By experiment, one obtains for Mg3La (Fm-3m, D0_3) a unit cell of a = 7.478 Å.
By experiment, one obtains for FeZn10 (δ1, hP555) a unit cell of a = 12.83 Å.